In the laboratory, CrO2 (P42/mnm, rutile) shows a unit cell of a = 4.42 Å.